- Rh (at 700 nm, polished, near-normal incidence): reflectance (experimental) 79 %
- CuAs2 (P21/c, at 580 nm, paxite, R1, polished section): reflectance (experimental) 43.5 %
- FeS2 (Pa-3, pyrite, orange light): reflectance (experimental) 53.5 %
- ZrO2 (at 589 nm, baddeleyite, maximum over orientations, anisotropic): reflectance (experimental) 13.8 %
- Au (at 560 nm): reflectance (experimental) 70.8 %
- GaAs (at 826.6 nm, calculated from measured dielectric function): reflectance (experimental) 32.7 %
- Ni (at 2000 nm): reflectance (experimental) 84.5 %
- PbAgSb3S6 (at 640 nm, R1, minimum polarisation): reflectance (experimental) 34.5 %
- TiN0.4C0.6 (at 600 nm): reflectance (experimental) 38.5 %
- Rh (polycrystal, at 600 nm, fcc, polished): reflectance (experimental) 75.6 %
- Au (at 10000 nm, band 9-11 um, 298 K): reflectance (experimental) 97.7 %
- Cu (at 563.5 nm): reflectance (experimental) 67.3 %
- C (at 400 nm, graphite, R2, maximum for polarised light): reflectance (experimental) 18.7 %
- HgTe (F-43m, at 640 nm, coloradoite): reflectance (experimental) 36.1 %
- Si (at 9999 nm): reflectance (experimental) 30 %
- Co (at 1240 nm): reflectance (experimental) 72.2 %